Reported measurements

| formula | extinction coefficient, measured |
|---|---|
| LaF3 (film, at 193 nm, hexagonal) | 0.0003 |